By experiment, one obtains for HfFe6Ge6 (P6/mmm, HfFe6Ge6 type) a Néel temperature of 453 K.

By experiment, one obtains for MnI2 (P-3m1, CdI2 type, highest of three magnetic transitions) a Néel temperature of 3.95 K.

By experiment, one obtains for CuF2(H2O)2 a Néel temperature of 10.9 K.

By experiment, one obtains for KMnCl3(H2O)2 (P-1) a Néel temperature of 2.7 K.

Measurements on TbRhSi (Pnma, TiNiSi type, higher of two listed; another study reports ferromagnetism) yield a Néel temperature of 29 K.

By experiment, one obtains for Fe2O3 (R-3c, hematite (α), weakly ferromagnetic above Morin temperature) a Néel temperature of 955 K.

By experiment, one obtains for LiCrO2 (O3, 3D magnetic order) a Néel temperature of 61 K.

Measurements on CeCu2Ge2 yield a Néel temperature of 4.1 K.

Measurements on FeF2 (approximate) yield a Néel temperature of 80 K.

Measurements on Er (P63/mmc, α, c.p.h.) yield a Néel temperature of 80 K.

By experiment, one obtains for TmTe (Fm-3m, NaCl structure, approximate) a Néel temperature of 0.4 K.

By experiment, one obtains for Cr0.98Ru0.02 a Néel temperature of 573 K.

Measurements on FeOOH (Pnma, goethite, natural fibrous sample with minor Al and Si) yield a Néel temperature of 375 K.

By experiment, one obtains for Cu2FeGeS4 a Néel temperature of 12 K.

Measurements on NdMg3 (Fm-3m, BiF3 type, upper of two transitions, second at 2.8 K) yield a Néel temperature of 6.8 K.

Measurements on BiNiO3 (onset of weak spin-canted moment) yield a Néel temperature of 300 K.

By experiment, one obtains for Sr2Fe1.5Cr0.5O5 (Pm-3m, cubic, disordered oxygen vacancies) a Néel temperature of 565 K.

Measurements on TbFeO3 (orthorhombic distorted perovskite, canted antiferromagnet, printed as Curie temperature) yield a Néel temperature of 652 K.

Measurements on CrCs2Cl5(H2O)4 yield a Néel temperature of 0.185 K.

By experiment, one obtains for CaFe3O(Si2O7)(OH) (ilvaite) a Néel temperature of 118 K.

By experiment, one obtains for FeBO3 (weak ferromagnet) a Néel temperature of 348 K.

By experiment, one obtains for Sr2IrO4 (canted antiferromagnet, weak ferromagnetism below this) a Néel temperature of 240 K.

Measurements on DyMn12 (I4/mmm, ThMn12 type, ordering of Mn moments) yield a Néel temperature of 100 K.

By experiment, one obtains for Li2CuZrO4 (γ) a Néel temperature of 6.8 K.

By experiment, one obtains for La0.2Sr0.8MnO3 (approximate, C-type antiferromagnet, cubic to tetragonal transition) a Néel temperature of 265 K.

By experiment, one obtains for PrFeO3 (Pnma, orthorhombic perovskite, Fe sublattice, weak ferromagnetism) a Néel temperature of 705 K.

Measurements on KCuF3 yield a Néel temperature of 39 K.

Measurements on Tb (hexagonal, helical to paramagnetic) yield a Néel temperature of 230 K.

By experiment, one obtains for Ca2RuO4 (K2NiF4 type) a Néel temperature of 110 K.

By experiment, one obtains for PrCo2Ge2 a Néel temperature of 28 K.

By experiment, one obtains for Fe0.4Co0.6Si (P213, B20, helimagnetic ordering temperature) a Néel temperature of 24 K.

Measurements on NH4NiCl3 (P63/mmc) yield a Néel temperature of 9 K.